Measured properties

formula, source, density [g/cm³]
MgCl2(H2O)6 (nucleated commercial product), experimental, 1.56
"FeSO4 (Cmcm, powder, α, CrVO4 type, X-ray density)", experimental, 3.65